Laboratory data

As measured, ZrMn2H3.2 (P63/mmc, C14, for H, 160 to 400 K) is found to have an activation energy of diffusion of 165 meV.